La0.8Sr0.2MnO3 (tabulated as chemical diffusion, 1 atm, for O) | experimental | activation energy of diffusion 2.8 eV
RbCl (150 C to melting point, for Kr) | experimental | activation energy of diffusion 1.62 eV
NaCl (intrinsic region, for Cl) | experimental | activation energy of diffusion 2.14 eV
Mg2SiO4 (both buffers together, for Mg, along [001], 1373 to 1723 K) | experimental | activation energy of diffusion 3.91 eV